{"formula": "NaV2O4F (V-O2' bond, for V-O)", "source": "measured", "bond length [Å]": 1.92}
{"formula": "As (Cmce, orthorhombic, black phosphorus type, for As-As)", "source": "measured", "bond length [Å]": 2.48}
{"formula": "Mg2SiO4 (Pnma, olivine type, T-O(3) bond of tetrahedron, for Si-O)", "source": "measured", "bond length [Å]": 1.635}
{"formula": "Cr(NH3)4F2ClO4 (I41md, cis isomer, for Cr-F)", "source": "measured", "bond length [Å]": 1.89}